Experimental results

## CaO (ceramic, 91% dense (8.75% porosity), 1073.2 K)
Experimental results
thermal conductivity: 0.0728 W/(cm K)